Reported measurements

compound, source, unit cell
CaAl2Si4O12(H2O)4 (laumontite), experimental, "a = 14.75 Å, b = 13.1 Å, c = 7.55 Å"
Na2Pd3O4 (orthorhombic), experimental, b = 5.45 Å
"Li2NH (F-43m, cubic F-43m, low-temperature phase)", experimental, a = 5.08 Å
"Bi2Pr2Ti3O12 (I4/mmm, Aurivillius)", experimental, "a = 3.81 Å, c = 32.81 Å"
Al2.34Si0.66O4.83 (mullite), experimental, "a = 7.57 Å, b = 7.69 Å, c = 2.88 Å"
"H2 (P63/mmc, powder, hcp, pure parahydrogen, 1.65 K)", experimental, a = 3.75 Å
Fe3Th7 (hexagonal), experimental, c = 6.21 Å
KCl (from 2d of (200)), experimental, a = 6.29 Å
"CeSi2 (GdSi2 type, along c)", experimental, c = 13.92 Å
"Be2Cu (Fd-3m, C15 (Cu2Mg type))", experimental, a = 5.94 Å
"TlMnCl3 (P4/mbm, powder, G1, tetragonal, referred to pseudocubic perovskite subcell)", experimental, "a = 5.02 Å, c = 5.04 Å"
"W (Fm-3m, film, γ (fcc, A1), 298 K)", experimental, a = 4.13 Å
CrB (orthorhombic), experimental, c = 2.93 Å
"Ba0.67Zr2.66Sc1.34O8 (hollandite, monoclinic, unique axis c)", experimental, "a = 10.71 Å, b = 10.23 Å, c = 3.17 Å"
K2ZrO3, experimental, "a = 5.93 Å, b = 10.48 Å, c = 7.03 Å"
"SmCo3.9B (P6/mmm, CeCo4B type, 298 K)", experimental, "a = 5.08 Å, c = 6.88 Å"
"Cu (Fm-3m, A1)", experimental, a = 3.61 Å
CrTiF5 (monoclinic), experimental, "a = 7.98 Å, b = 7.65 Å, c = 7.7 Å"
Y0.74B22.25C1.75N (trigonal), experimental, "a = 5.6 Å, c = 44.82 Å"
PbSe (cF8), experimental, a = 6.12 Å
"CrOBr (FeOCl type, 78 K)", experimental, "a = 3.86 Å, b = 8.16 Å, c = 3.22 Å"
Cu3(OH)2(CO3)2 (azurite), experimental, "a = 4.97 Å, b = 5.84 Å, c = 10.29 Å"
"InSb (F-43m, zincblende, 298 K)", experimental, a = 6.49 Å
"SrBi2Ta1.9W0.1O9 (ceramic, sintered at 1150 C)", experimental, "a = 5.52 Å, b = 5.51 Å, c = 25 Å"